Reported measurements

Experiments find that Be (mean over range, 273 to 373 K) has a heat capacity of 16.9 J/(mol K).